Measured properties

TbP | lab-measured | Curie-Weiss temperature 5 K
Ti6O11 (Curie-Weiss fit above the transition up to 500 K, with temperature-independent term) | lab-measured | Curie-Weiss temperature -18.34 K
LaMn0.05Ni0.95O3 | lab-measured | Curie-Weiss temperature 0 K
CoAl2O4 (printed as magnitude, antiferromagnetic coupling) | lab-measured | Curie-Weiss temperature -109 K
HoPdSb (F-43m, MgAgAs type) | lab-measured | Curie-Weiss temperature -7 K
(Cr0.2V0.8)5S6 (Curie-Weiss fit with temperature-independent term) | lab-measured | Curie-Weiss temperature -384 K
NdMn4Al8 (I4/mmm, ThMn12 type) | lab-measured | Curie-Weiss temperature -8 K
EuO | lab-measured | Curie-Weiss temperature 78 K